{"formula": "KCoF3 (Pm-3m, cubic perovskite, for K-F)", "source": "experimental", "bond length [Å]": 2.877}
{"formula": "Se (P21/c, α monoclinic (Se8 rings), average, for Se-Se)", "source": "experimental", "bond length [Å]": 2.336}
{"formula": "LaMn11C1.52 (LaMn11C2-x type, average distance, for Mn-C)", "source": "experimental", "bond length [Å]": 1.914}
{"formula": "GeO2 (amorphous, glass, for Ge-O)", "source": "experimental", "bond length [Å]": 1.73}
{"formula": "Ag2CO3 (for Ag-O)", "source": "experimental", "bond length [Å]": 2.3}
{"formula": "LiH(HSO4)2(H2SO4)2 (mean, unprotonated O, H2SO4 tetrahedra, for S-O)", "source": "experimental", "bond length [Å]": 1.43}
{"formula": "KAgCO3 (Ibca, shortest of nine K-O distances, for K-O)", "source": "experimental", "bond length [Å]": 2.65}
{"formula": "SnS (Pnma, α (orthorhombic), two bonds in the b-c plane of the layer, for Sn-S)", "source": "experimental", "bond length [Å]": 2.671}
{"formula": "TbBi (Fm-3m, NaCl type (B1), for Tb-Bi)", "source": "experimental", "bond length [Å]": 3.14}
{"formula": "Al2SiO5 (andalusite, mean over SiO4 tetrahedron, for Si-O)", "source": "experimental", "bond length [Å]": 1.631}
{"formula": "TiO2 (I41/amd, anatase, mean over coordination polyhedron, for Ti-O)", "source": "experimental", "bond length [Å]": 1.949}
{"formula": "Pd3Te2 (Cmcm, Rh3Te2 type, shortest distance, for Pd-Te)", "source": "experimental", "bond length [Å]": 2.64}
{"formula": "Rb2Pd(CN)4(H2O) (Pnna, C(2) site, for Pd-C)", "source": "experimental", "bond length [Å]": 2.04}
{"formula": "RbMnCl3(H2O)2 (Pcca, α, bridging Cl(1) site, for Mn-Cl)", "source": "experimental", "bond length [Å]": 2.549}
{"formula": "CaMnSi2O6 (C2/c, johannsenite, mean of octahedral M1 site, for Mn-O)", "source": "experimental", "bond length [Å]": 2.17}
{"formula": "KH2PO4 (I-42d, tetragonal, for O-H, 132 K)", "source": "experimental", "bond length [Å]": 1.07}
{"formula": "Ti2O3 (α-Al2O3 type, for Ti-Ti, along c)", "source": "experimental", "bond length [Å]": 2.578}
{"formula": "BP (F-43m, zincblende, for B-P)", "source": "experimental", "bond length [Å]": 1.96}
{"formula": "BaCrO3 (P63/mmc, 6H, Cr(2)-O(2), for Cr-O)", "source": "experimental", "bond length [Å]": 1.904}
{"formula": "Ca3Si3O8(OH)2 (rosenhahnite, average over silicate tetrahedra, for Si-O)", "source": "experimental", "bond length [Å]": 1.63}
{"formula": "Li (Fm-3m, A1 (fcc), formed by shear at low temperature, for Li-Li, 77 K)", "source": "experimental", "bond length [Å]": 3.12}
{"formula": "BN (F-43m, zincblende, from lattice constant, for B-N, 298 K)", "source": "experimental", "bond length [Å]": 1.565}
{"formula": "PtBi2 (P-3, h2, distorted CdI2 type, Pt_II site, shorter set of three, for Pt-Bi)", "source": "experimental", "bond length [Å]": 2.66}
{"formula": "GeP3 (R-3m, SnP3 type, for Ge-P)", "source": "experimental", "bond length [Å]": 2.484}
{"formula": "Ca (P63/mmc, γ, hcp, for Ca-Ca, 723 K)", "source": "experimental", "bond length [Å]": 3.988}
{"formula": "Ni12P5 (I4/m, shortest of several Ni-P distances, for Ni-P)", "source": "experimental", "bond length [Å]": 2.24}
{"formula": "Hf (cph, for Hf-Hf)", "source": "experimental", "bond length [Å]": 3.16}
{"formula": "Th6Mn23 (Fm-3m, Th6Mn23 type, for Mn-Mn)", "source": "experimental", "bond length [Å]": 2.55}
{"formula": "CaFe2(OH)(PO4)2 (Pbam, melonjosephite, mean distance, for Ca-O)", "source": "experimental", "bond length [Å]": 2.47}
{"formula": "CaNi(CN)4(H2O)5 (C3 site, for Ni-C)", "source": "experimental", "bond length [Å]": 1.86}
{"formula": "KH4F5 (I41/a, scheelite type, for K-F)", "source": "experimental", "bond length [Å]": 2.77}
{"formula": "TiS2 (P-3m1, 1T, for Ti-S)", "source": "experimental", "bond length [Å]": 2.423}